{"formula": "Co0.311Ni0.656Fe0.033 (fcc, main ternary interdiffusion coefficient, Fe solvent-fixed frame, for Ni, 1588 K)", "source": "lab-measured", "diffusion coefficient [cm²/s]": 8.8e-10}
{"formula": "Ag0.3912Mg0.6088 (polycrystal, for Ag, 773.5 K)", "source": "lab-measured", "diffusion coefficient [cm²/s]": 4.37e-09}
{"formula": "Si (some tabulated values extrapolated from lower temperatures, for Li, 1473 K)", "source": "lab-measured", "diffusion coefficient [cm²/s]": 1.8e-05}
{"formula": "Ni0.58Al0.42 (Pm-3m, B2, for Co, 1423 K)", "source": "lab-measured", "diffusion coefficient [cm²/s]": 2.6e-10}
{"formula": "Ag (for Ag, 1073 K)", "source": "lab-measured", "diffusion coefficient [cm²/s]": 3.3e-10}
{"formula": "Si (amorphous, approximate value, free diffusion without trapping, for Au, 673 K)", "source": "lab-measured", "diffusion coefficient [cm²/s]": 4e-15}
{"formula": "Cu0.83Ni0.17 (partial (intrinsic) chemical diffusion coefficient, for Cu, 1333 K)", "source": "lab-measured", "diffusion coefficient [cm²/s]": 3.7e-10}
{"formula": "Cu0.795Zn0.205 (α, partial (intrinsic) coefficient from interdiffusion with markers, for Zn, 1128 K)", "source": "lab-measured", "diffusion coefficient [cm²/s]": 9.3e-09}
{"formula": "LiNbO3 (out-diffusion, from index profile, for Li2O, in the basal plane, 1373 K)", "source": "lab-measured", "diffusion coefficient [cm²/s]": 4.2e-09}
{"formula": "Y (α, at 90% of melting temperature, for N)", "source": "lab-measured", "diffusion coefficient [cm²/s]": 5.3e-06}
{"formula": "CoO (chemical diffusion coefficient, Li-doped x=5.13e-3, in air, for Co, 1373 K)", "source": "lab-measured", "diffusion coefficient [cm²/s]": 8e-07}
{"formula": "Ni (polycrystal, apparent, charging current 0.8 mA/cm2, for H, 298 K)", "source": "lab-measured", "diffusion coefficient [cm²/s]": 1.9e-10}
{"formula": "Si (extrinsic p-type, doped with 8E19 cm-3 B, for Co, 973 K)", "source": "lab-measured", "diffusion coefficient [cm²/s]": 2.3e-06}
{"formula": "SiO2 (for H, 373 K)", "source": "lab-measured", "diffusion coefficient [cm²/s]": 8.1e-10}
{"formula": "La0.80Sr0.20CoO3 (perovskite, tracer D*, pO2 1 atm, for O, 973 K)", "source": "lab-measured", "diffusion coefficient [cm²/s]": 1.04e-10}
{"formula": "YBa2Cu3O7 (oxygen-deficient, oxygen pressure 3e3 to 1e5 Pa, for O, 873 K)", "source": "lab-measured", "diffusion coefficient [cm²/s]": 1e-10}